When Sm5Ge2Te7 (incongruent) is measured, the melting point is 940 °C.
Researchers measured KBa2Nb5O15 (incongruent, peritectic) and found that its melting point is 1391 °C.
Researchers measured OsO4 and found that its melting point is 40 °C.
Researchers measured Cs3TiF7 and found that its melting point is 786 °C.